In the laboratory, Cr2GeC (polycrystal) shows a shear modulus of 80 GPa.
In the laboratory, NbO2 (tetragonal, Hill average from single-crystal constants, 298 K) shows a shear modulus of 97.7 GPa.
According to lab measurements, Cu (Voigt average from single-crystal elastic constants) has a shear modulus of 54.6 GPa.
In the laboratory, Ta4ZrC5 (about 91% dense, 298 K) shows a shear modulus of 178 GPa.
In the laboratory, Cu (fcc, Reuss average from single-crystal elastic constants, 298 K) shows a shear modulus of 40 GPa.
According to lab measurements, Ge has a shear modulus of 54.8 GPa.
According to lab measurements, Mg (cast) has a shear modulus of 16.5 GPa.
In the laboratory, Al (polycrystal) shows a shear modulus of 26.9 GPa.